Table 4. Gap of some solids
Material	Eg (eV)
PtTh	0
SrPt₂	0